Task: give the experimental result for BeO (ceramic, substrate ceramic).
Answer: breakdown field 0.26 MV/cm